Values from experiment

CdBiS2Cl (orthorhombic) | experimental | unit cell a = 9.54 Å, b = 3.97 Å, c = 12.54 Å
Ca2MnO4 (I4/mmm, tetragonal) | experimental | unit cell a = 3.67 Å, c = 12.06 Å
Mg3Ce (Fm-3m, BiF3 type) | experimental | unit cell a = 7.42 Å
YbB6 (Pm-3m, D2_1 (CaB6 type)) | experimental | unit cell a = 4.13 Å
Sr(Cr0.5Sb0.5)O3 (Fm-3m, (NH4)3FeF6 type) | experimental | unit cell a = 7.86 Å
LiAlSiO4 (α) | experimental | unit cell a = 13.53 Å, c = 9.04 Å
Sr2Fe2O5 (brownmillerite) | experimental | unit cell a = 5.67 Å, b = 15.59 Å, c = 5.53 Å
TiB (B_m (TiB type), Pnma setting) | experimental | unit cell a = 6.11 Å, b = 3.05 Å, c = 4.55 Å
Bi2Sr2Ca2Cu3O10 (orthorhombic, 2223) | experimental | unit cell c = 37 Å
Cu25V1.9Sn6S32.6 (cubic, spark plasma sintered at 600 C) | experimental | unit cell a = 10.77 Å
NdNiAl11O19 (P63/mmc, powder, magnetoplumbite) | experimental | unit cell a = 5.58 Å, c = 21.92 Å
TaS2 (P63/mmc, hexagonal) | experimental | unit cell a = 3.31 Å
Cr3S4 (mC14, I2/m setting) | experimental | unit cell a = 5.96 Å, b = 3.43 Å, c = 11.27 Å
Cd(OH)1.33Br0.67 (P-3m1, C6 type) | experimental | unit cell a = 3.61 Å, c = 6.01 Å
CuBiS2 (emplectite) | experimental | unit cell a = 6.14 Å
PrAu2Si2 (I4/mmm, powder, ThCr2Si2 type) | experimental | unit cell a = 4.3 Å, c = 10.19 Å
Rb2SiF6 (Fm-3m, K2PtCl6 type) | experimental | unit cell a = 8.45 Å
Mg(BH4)2 (Ia-3d, γ, 298 K) | experimental | unit cell a = 15.76 Å
Ce2Cr7Al10 (R-3m, Th2Zn17 type) | experimental | unit cell a = 9.07 Å, c = 13.01 Å
K3CrO8 (I-42m) | experimental | unit cell a = 6.7 Å, c = 7.63 Å
CaTe (Fm-3m, rocksalt) | experimental | unit cell a = 6.34 Å
BaHg11 (Pm-3m, BaHg11 type) | experimental | unit cell a = 9.59 Å
TiO2 (P42/mnm, powder, rutile, 523 K) | experimental | unit cell a = 4.6 Å, c = 2.96 Å
UO2(OH)2 (powder, α) | experimental | unit cell a = 10.19 Å, b = 6.92 Å, c = 4.27 Å
Fe2TiO5 (pseudobrookite, Cmcm setting, 1293 K) | experimental | unit cell a = 3.74 Å, b = 9.89 Å, c = 10.15 Å
Ba1.92Ca0.46K0.07Al4.65Si11.26O32(H2O)12 (harmotome, 298 K) | experimental | unit cell a = 9.87 Å, b = 14.14 Å, c = 8.69 Å
Na2CsC60 (298 K) | experimental | unit cell a = 14.13 Å
Li0.12Na0.88Ta0.25Nb0.75O3 (R3c, ceramic, rhombohedral R3c, hyper-hardened (rapidly quenched), minor phase beside Pbnm) | experimental | unit cell a = 5.49 Å, c = 13.75 Å
TbNi0.75Ga0.25 (α-ITl type) | experimental | unit cell a = 3.74 Å, b = 10.33 Å, c = 4.27 Å
NaK2MgCa1.5Al8Si28O72(H2O)28 (P63/mmc, erionite) | experimental | unit cell a = 13.15 Å, c = 15.05 Å
Zn4Si2O7(OH)2(H2O) (hemimorphite, 295 K) | experimental | unit cell a = 8.34 Å, b = 10.72 Å, c = 5.12 Å
Pb0.95La0.05Zr0.54Ti0.46O3 (ceramic, tetragonal perovskite, doped 0.5 at% Nb2O5) | experimental | unit cell a = 4.09 Å, c = 4.16 Å